Measured properties

## TeO2 (tetragonal, 298 K)
Lab-measured results
elastic constant C33: 105.71 GPa

## PbMoO4 (wulfenite, 298 K)
Lab-measured results
elastic constant C33: 92 GPa

## Er (hexagonal, 298 K)
Lab-measured results
elastic constant C33: 85.54 GPa

## KMg3AlSi3O10(OH)2 (phlogopite, natural crystal, monoclinic treated as hexagonal, 298 K)
Lab-measured results
elastic constant C33: 51.7 GPa

## YBa2Cu3O7 (oxygen content 7-x)
Lab-measured results
elastic constant C33: 186 GPa

## Al0.91Sc0.09N (film, c-axis oriented sputtered film, 298 K)
Lab-measured results
elastic constant C33: 326 GPa

## La3Ga5.5Ta0.5O14 (langasite type)
Lab-measured results
elastic constant C33: 261.8 GPa

## Al2O3 (298 K)
Lab-measured results
elastic constant C33: 501.85 GPa